According to lab measurements, Pu (Im-3m, ε, bcc, phase stable 480-640 C) has a density of 16.51 g/cm³.

According to lab measurements, In (face-centred tetragonal, 293 K) has a density of 7.29 g/cm³.

According to lab measurements, ScN (theoretical density, cubic) has a density of 4.21 g/cm³.

In the laboratory, CaCO3 (calcite, specific gravity) shows a density of 2.71 g/cm³.